Ni60Pb9S31 (cubic) | lab-measured | unit cell a = 15.513 Å
H2O (Fd-3m, ice Ic, 143 K) | lab-measured | unit cell a = 6.35 Å
CaWO4 (I41/a, scheelite) | lab-measured | unit cell a = 5.25 Å, c = 11.4 Å
Ca2FeReO6 (rock-salt-ordered double perovskite) | lab-measured | unit cell a = 5.4 Å, b = 5.525 Å, c = 7.683 Å
PdP2 (PdP2 type, 298 K) | lab-measured | unit cell a = 6.777 Å
CaCl2(H2O)6 (P321) | lab-measured | unit cell a = 7.876 Å, c = 3.954 Å
TmFe11Ti (I4/mmm, ThMn12 type) | lab-measured | unit cell a = 8.46 Å, c = 4.77 Å
Cr2Ti (hP12) | lab-measured | unit cell a = 4.9 Å
Mn5C2 (monoclinic) | lab-measured | unit cell a = 11.66 Å, b = 4.573 Å, c = 5.086 Å
TaS2 (γ, CdCl2 type) | lab-measured | unit cell a = 3.32 Å
CuGe2P3 (ZnS type, cubic) | lab-measured | unit cell a = 5.375 Å
V (contains 0.038 wt% O and 0.021 wt% N) | lab-measured | unit cell a = 3.028 Å